| compound | bulk modulus [GPa], experimental |
|---|---|
| Sr (isothermal) | 11.83 |
| MgO (adiabatic, from single-crystal elastic constants, 420 K) | 153.2 |
| C (Fd-3m, diamond, cubic, from single-crystal elastic constants, 300 K) | 442 |
| SiO2 (hexagonal, Reuss value from single-crystal elastic constants, 873 K) | 56.6 |
| Cu | 139 |
| ZnCr2O4 (spinel) | 183.1 |
| Gd (hcp) | 35 |
| P (white) | 4.69 |
| LiCl | 29.7 |
| Zr (extrapolated to 0 K) | 97 |
| CsI (adiabatic, from single-crystal elastic constants, 298 K) | 12.6 |
| NaI (Fm-3m, rocksalt, isothermal, from compiled compressibilities, 298 K) | 15.1 |